Measurements on InP (direct, at zone centre, 0 K) yield a band gap of 1.42 eV.
Measurements on SiC (6H) yield a band gap of 2.93 eV.